Experimental results

Researchers measured SnO2 (P42/mnm, cassiterite) and found that its band gap is 3.5 eV.
Researchers measured Zn0.97Mg0.03O (film, sputtered film) and found that its band gap is 3.31 eV.